Measured properties

composition, source, spontaneous polarisation [μC/cm²]
"(NH4)2SO4 (maximum value, below Curie point)", experimental, 0.465
BaTiO3 (orthorhombic perovskite), experimental, 36
LiNbO3 (along c), experimental, 72
"LiNbO3 (approximate, along c)", experimental, 70
"Bi4Ti3O12 (ferroelectric monoclinic, approximate, component along c, along c)", experimental, 4
"BaTiO3 (tetragonal, approximate; jump at the Curie point, along c)", experimental, 18
"Bi4Ti3O12 (film, single-crystal sputtered film on Pt(001))", experimental, 48
"YMnO3 (orthorhombic perovskite, approximate, induced by E-type antiferromagnetic order)", experimental, 0.8
"NaH3(SeO3)2 (maximum, above 94 K, along [103])", experimental, 6.5
"BaTiO3 (not fully poled, 373 K)", experimental, 20
KNbO3 (at the Curie temperature), experimental, 26
"BiMnO3 (polycrystal, 87 K)", experimental, 0.12
"BiFeO3 (film, perovskite)", experimental, 60
RbTiOPO4, experimental, 19.8
BiFeO3 (approximate), experimental, 90
"Cr2BeO4 (Pnma, polycrystal, approximate maximum, polycrystalline sample, spin-spiral induced)", experimental, 0.0003
"Bi4Ti3O12 (approximate, component in a-b plane, in the basal plane)", experimental, 50
"LiNbO3 (given as uncompensated surface polarization charge density, along c)", experimental, 71
"YMnO3 (P63cm, hexagonal, remanent)", experimental, 5.5
"TbMn2O5 (maximum value, improper, magnetically induced, along b)", experimental, 0.04
"LiNbO3 (lithium niobate type, 296 K)", experimental, 71
"Bi4Ti3O12 (Aurivillius, along a)", experimental, 50
"RbLiSO4 (IV, along a, 441 K)", experimental, 0.1
"SbSI (ferroelectric, along c)", experimental, 25
"CuCl2 (C2/m, maximum value, spin-spiral induced)", experimental, 0.003
"BaTiO3 (saturation polarisation, at Curie temperature, 393 K)", experimental, 18
"Bi4Ti3O12 (bismuth-layered perovskite, approximate, along c)", experimental, 4
"K0.95Li0.05Ta0.40Nb0.60O3 (poled crystal, along [001], 298 K)", experimental, 4
KH2PO4 (96 K), experimental, 5.4
"Ba0.8Na0.4Nb2O6 (tungsten bronze, maximum spontaneous polarisation)", experimental, 40
Sr0.75Ba0.25Nb2O6 (298 K), experimental, 18
"Ba0.5Sr0.5Nb2O6 (doped with 1% La2O3, maximum (low-temperature saturation) value)", experimental, 32